Reported measurements

[experimental] Nb: Young's modulus = 103 GPa
[experimental] Ge (Fd-3m, diamond, along [111]): Young's modulus = 154.2 GPa
[experimental] Al2O3 (ceramic, 99.6% alumina): Young's modulus = 360 GPa
[experimental] Co79Al10W11 (Pm-3m, L12, from single-crystal elastic constants, along [111], 5 K): Young's modulus = 385 GPa
[experimental] Si3N4 (ceramic, commercial dense grade): Young's modulus = 320 GPa
[experimental] Mo (bcc): Young's modulus = 345 GPa
[experimental] AlAs (F-43m, zincblende, on (111) plane, along in (111) plane): Young's modulus = 117.9 GPa
[experimental] Fe80B20 (amorphous, melt-spun metallic glass ribbon): Young's modulus = 170 GPa
[experimental] Ir: Young's modulus = 540 GPa
[experimental] MgO (derived from single-crystal elastic compliances, along [111], 298 K): Young's modulus = 348 GPa
[experimental] Al2O3 (polycrystal, 298 K): Young's modulus = 373 GPa
[experimental] Ti (P63/mmc, polycrystal, alpha, commercially pure): Young's modulus = 132.35 GPa
[experimental] Ba: Young's modulus = 12 GPa
[experimental] V (298 K): Young's modulus = 138 GPa
[experimental] TiN: Young's modulus = 343 GPa
[experimental] Al (mean value): Young's modulus = 70 GPa